Values from experiment

FeMg2O2(BO3) (Pbam, at 589 nm, ludwigite, greatest principal value) by measurement -> refractive index 1.985
ZnO (at 630 nm, in the basal plane) by measurement -> refractive index 1.99